As measured, BeO (polycrystal, 298 to 2273 K) is found to have a linear thermal expansion coefficient of 11 10⁻⁶/K.

As measured, Pb (99.73% Pb, 290 to 373 K) is found to have a linear thermal expansion coefficient of 29 10⁻⁶/K.